When NdBa2NbO6 (Fm-3m) is measured, the density is 6.5 g/cm³.
Researchers measured C (R-3m, graphite, rhombohedral, X-ray density from cell) and found that its density is 2.3 g/cm³.
Researchers measured W2N (cubic) and found that its density is 18 g/cm³.
When BiBr3 is measured, the density is 5.6 g/cm³.
When K3Co(NO2)6 (Fm-3) is measured, the density is 2.6 g/cm³.
Researchers measured Ti4AlN3 (ceramic) and found that its density is 4.6 g/cm³.
When ThSi (theoretical density) is measured, the density is 8.9 g/cm³.
Researchers measured PuO2 (cubic, theoretical (fully dense)) and found that its density is 11 g/cm³.
When Cu2GeS3 (tetragonal, low-temperature allotrope, 300 K) is measured, the density is 4.4 g/cm³.
Researchers measured Tb2Ge2Se7 (hexagonal, experimental) and found that its density is 5.7 g/cm³.
Researchers measured Na2Ge4O9 (P63/m) and found that its density is 4.4 g/cm³.
When Cu2ZnSnSe4 (tetragonal, grown by chemical transport) is measured, the density is 5.7 g/cm³.
Researchers measured (CaO)5(SiO2)6(H2O)5 (11 A tobermorite) and found that its density is 2.4 g/cm³.
Researchers measured CuSeO3(H2O)2 and found that its density is 3.3 g/cm³.
Researchers measured InAs and found that its density is 5.7 g/cm³.
Researchers measured Ce2Ti3O8.4 (perovskite type) and found that its density is 5.4 g/cm³.
Researchers measured Pb6Bi2Se9 (orthorhombic, calculated from X-ray cell) and found that its density is 8.1 g/cm³.
Researchers measured Ga (4 K) and found that its density is 6 g/cm³.
Researchers measured Ag3SbS3 (pyrargyrite) and found that its density is 5.8 g/cm³.
When AlN (293 K) is measured, the density is 3.2 g/cm³.
Researchers measured NaYF4 (Fm-3m, β, fluorite structure, 298 K) and found that its density is 3.9 g/cm³.
When MnSO4(H2O) (α, monoclinic) is measured, the density is 3 g/cm³.
Researchers measured PSBr3 (cubic, printed as specific gravity, 290 K) and found that its density is 2.9 g/cm³.
When ZrH1.5 is measured, the density is 5.7 g/cm³.